Reported measurements

In the laboratory, CoGeO3 shows a Néel temperature of 41 K.

In the laboratory, Ho(Ir0.7Rh0.3)4B4 (P42/nmc, CeCo4B4 type) shows a Néel temperature of 2.75 K.

In the laboratory, Cr (Im-3m, bcc) shows a Néel temperature of 308 K.

In the laboratory, GdCo2Si2 (I4/mmm) shows a Néel temperature of 44 K.